Experimental results

- Bi1.6Pb0.4Sr2Ca2Cu3O10 (pseudo-tetragonal): unit cell (lab-measured) a = 5.413 Å, b = 5.413 Å, c = 37.1 Å
- LiTiO2 (LiFeO2 type): unit cell (lab-measured) a = 4.14 Å
- LaGe2 (orthorhombic, α-GdSi2 type): unit cell (lab-measured) a = 4.41 Å, b = 4.3 Å, c = 14.19 Å
- SmVO3 (orthorhombic): unit cell (lab-measured) a = 5.394 Å, b = 5.581 Å, c = 7.684 Å
- SrPt2Sb2 (P4/nmm, CaBe2Ge2 type, earlier literature report of tetragonal cell): unit cell (lab-measured) a = 4.603 Å, c = 10.565 Å
- Rb2CrO4 (orthorhombic): unit cell (lab-measured) a = 8.001 Å, b = 10.722 Å
- NbS3 (triclinic, c axis along chains): unit cell (lab-measured) a = 4.963 Å, b = 9.144 Å, c = 6.73 Å
- Pb2Ca6MnSi6O18(SO4)2(OH)2(H2O)4 (roeblingite, monoclinic): unit cell (lab-measured) b = 8.287 Å
- Er2(W0.6667V1.3333)O7 (Fd-3m, cubic): unit cell (lab-measured) a = 10.137 Å
- Sr(Ca0.5U0.5)O3 (perovskite type, orthorhombic): unit cell (lab-measured) a = 6.06 Å, b = 8.46 Å, c = 5.93 Å
- ZrO2 (Fm-3m, cubic fluorite): unit cell (lab-measured) a = 5.12 Å
- Tl2O3 (Ia-3, avicennite, bixbyite type): unit cell (lab-measured) a = 10.52 Å
- Sm0.5Ca0.5Mn0.7Cr0.3O3 (polycrystal, orthorhombic perovskite, Pnma, 298 K): unit cell (lab-measured) a = 5.403 Å, b = 7.587 Å, c = 5.355 Å
- BaAl12O19 (P63/mmc): unit cell (lab-measured) a = 5.607 Å, c = 22.9 Å
- PbS (cF8): unit cell (lab-measured) a = 5.93 Å
- Ca3Co4O9 (misfit-layered monoclinic, Ca2CoO3 rocksalt subsystem of incommensurate structure): unit cell (lab-measured) b = 4.558 Å